As measured, Ti is found to have a Young's modulus of 127 GPa.

As measured, ZrB2 (ceramic, hot-pressed, transverse direction, some anisotropy, 298 K) is found to have a Young's modulus of 500 GPa.